Measured properties

H2 (solid, at 1 atm) was studied experimentally, and its melting point equals 14 K.

As measured, K2ZnSiO4 (cubic, incongruent) is found to have a melting point of 1570 K.

MoF6 (bcc) was studied experimentally, and its melting point equals 290.8 K.

TiO2 (rutile) was studied experimentally, and its melting point equals 2113 K.

Bi2S3 (Pnma, orthorhombic, congruent) was studied experimentally, and its melting point equals 1036 K.

As measured, La2Zr2O7 (Fd-3m, pyrochlore) is found to have a melting point of 2573 K.

As measured, K2S (cubic) is found to have a melting point of 1221 K.

I2 (orthorhombic) was studied experimentally, and its melting point equals 386.7 K.

CaSO4 (β) was studied experimentally, and its melting point equals 1738 K.

As measured, P (red V) is found to have a melting point of 870 K.

As measured, HfO2 is found to have a melting point of 3026 K.

MnTe (hexagonal) was studied experimentally, and its melting point equals 1470 K.

LiBr was studied experimentally, and its melting point equals 820.2 K.

SiO2 (quartz, metastable melting) was studied experimentally, and its melting point equals 1700 K.

As measured, Ni3S2 (β) is found to have a melting point of 1062 K.

As measured, Pt (freezing point, IPTS-68 scale) is found to have a melting point of 2045 K.

Zn2SiO4 was studied experimentally, and its melting point equals 1783 K.

ICN was studied experimentally, and its melting point equals 419 K.

As measured, CaSO4 (hexagonal) is found to have a melting point of 1723 K.

As measured, CsI is found to have a melting point of 899 K.

As measured, Co2SiO4 is found to have a melting point of 1690 K.

TaCl5 was studied experimentally, and its melting point equals 489.65 K.

As measured, CuAlSe2 is found to have a melting point of 1470 K.

As measured, MgO (approximate) is found to have a melting point of 3072 K.